composition, source, thermal conductivity [W/(m K)]
"Y (hcp, 293 K)", measured, 17
"AlN (oxygen impurity 1e20-5e20 cm-3, 80 K)", measured, 290
"SrHfO3 (ceramic, orthorhombic perovskite, corrected to 100% density, 864 K)", measured, 2.58
CdGeAs2 (in the basal plane), measured, 4.18
"Si0.8Ge0.2 (polycrystal, p-type, before nanostructuring, total, 1073 K)", measured, 4.1
Ta (1800 K), measured, 63.4
"Be3Al2Si6O18 (beryl, along c, 298 K)", measured, 5.48
"YBa2Cu3O7 (ceramic, sintered, 295 K)", measured, 5
Pt (1800 K), measured, 96.1
Ge (125 K), measured, 165.8
Au (600 K), measured, 296
"ZrO2 (ceramic, engineering ceramic)", measured, 2.5